Experimental results

formula & method & unit cell \\
\hline
Nb3Ge (Pm-3n, A15, nominal composition, annealed at 1350 C, sample contains Nb5Ge3) & experiment & a = 5.179 Å \\
Zr5Ge3 (P63/mcm, Mn5Si3 type, at 31.2% Ge) & experiment & a = 7.99 Å \\
Mn2Sm8Si6O26 (apatite) & experiment & a = 9.42 Å, c = 6.85 Å \\
Ni3Si2O5(OH)4 (nepouite, natural sample) & experiment & a = 5.31 Å, b = 9.19 Å, c = 14.5 Å \\